{"formula": "Pd (298 K)", "source": "experimental", "elastic constant C12 [GPa]": 176.1}